Measured properties

In the laboratory, Sb (natural mineral, mean) shows a Vickers hardness of 89 kgf/mm².
In the laboratory, Ag0.987Mg0.013 (polycrystal, 0.3 wt% Mg solid solution, annealed 2 h at 800 C in hydrogen or nitrogen, approximate) shows a Vickers hardness of 35 kgf/mm².
According to lab measurements, PbS (Fm-3m, galena, 100 g load, polished with MgO on lead lap) has a Vickers hardness of 75 kgf/mm².
In the laboratory, ZnMn3O7(H2O)3 (chalcophanite, parallel to cleavage) shows a Vickers hardness of 124 kgf/mm².